As measured, Zr (β, high-energy term of two-exponential fit, for Hf, 1190 to 1943 K) is found to have an activation energy of diffusion of 251 kJ/mol.

As measured, Mg2SiO4 (olivine, Ni-Mg interdiffusion, extrapolated to pure forsterite, for Ni, along c) is found to have an activation energy of diffusion of 414 kJ/mol.

Fe (Fm-3m, polycrystal, γ, for V, 1393 to 1653 K) was studied experimentally, and its activation energy of diffusion equals 264.2 kJ/mol.

Ti (polycrystal, β, first term (Q1) of two-exponential fit, for Fe, 1193 to 1923 K) was studied experimentally, and its activation energy of diffusion equals 230.3 kJ/mol.

Fe0.887O (53.0 at% O, for Fe, 1073 to 1383 K) was studied experimentally, and its activation energy of diffusion equals 135 kJ/mol.

As measured, CaMgSi2O6 (diopside, for O, along c, 973 to 1523 K) is found to have an activation energy of diffusion of 226 kJ/mol.

As measured, Cu (second term of two-exponential fit, for Cu, 573 to 1334 K) is found to have an activation energy of diffusion of 237.4 kJ/mol.

Zn (for Zn, along c) was studied experimentally, and its activation energy of diffusion equals 85 kJ/mol.